When GaAs (F-43m, film, zincblende, Te-doped n-type epitaxial) is measured, the Knoop hardness is 6.4 GPa.